composition & method & density [g/cm³] \\
\hline
SnSO4 (293 K) & experiment & 4.18 \\
Ca5(PO4)3OH (hydroxyapatite) & experiment & 3.21 \\
Ir (given as specific gravity) & experiment & 22.4 \\
NbB2 (hexagonal) & experiment & 6.92 \\
Sb2S3 (Pnma, stibnite, specific gravity) & experiment & 4.6 \\
Pt0.899Ir0.101 (polycrystal, annealed, Pt-10 wt% Ir) & experiment & 21.53 \\
Be (approximate value) & experiment & 1.85 \\
AcBr3 (298 K) & experiment & 5.85 \\
CaLu2S4 (Pnma, Yb3S4 type, X-ray density) & experiment & 5.43 \\
NaSbF3NO3(H2O) (Pbca, orthorhombic) & experiment & 3.12 \\
Cu4SnS6 (erazoite, calculated from X-ray cell, natural mineral) & experiment & 4.53 \\
SiC (beta, CVD, 298 K) & experiment & 3.21 \\
Hg4OCl2 (eglestonite, given as specific gravity) & experiment & 8.33 \\
Be2SiO4 (phenacite, 298 K) & experiment & 2.96 \\
Ca3Al7.7Si3P4O23.5(OH)12.1F2(H2O)8 (krásnoite, trigonal) & experiment & 2.48 \\
KCNO & experiment & 2.1 \\
IrSb3 (Im-3, skutterudite, 298 K) & experiment & 9.35 \\
MnO (manganosite) & experiment & 5.364 \\
AlF3(H2O)3 & experiment & 2 \\
Ni2P (hexagonal) & experiment & 7.33 \\
Mg0.34Fe0.66Al2(PO4)2(OH)2 (scorzalite, natural mineral, Mg:Fe from its analysis) & experiment & 3.268 \\
ZnS (F-43m, sphalerite) & experiment & 4.02 \\
Ru (hexagonal, 293 K) & experiment & 12.1 \\
KHCO3 (kalicinite) & experiment & 2.17 \\
Pb6Ca4Si6O21Cl2 (nasonite, measured specific gravity, natural mineral) & experiment & 5.55 \\
MnSnF6 (R-3, LiSbF6 type) & experiment & 3.99 \\
BaY2F8 (laser host, lightly Yb-doped) & experiment & 4.97 \\
Pb9Sb8S21 (semseyite) & experiment & 6.1 \\
Yb (Im-3m, β, bcc, high-temperature phase) & experiment & 6.54 \\
BaCO3 (witherite, from specific gravity) & experiment & 4.29 \\
SbTaO4 (stibiotantalite) & experiment & 7.5 \\
La (fcc) & experiment & 6.166 \\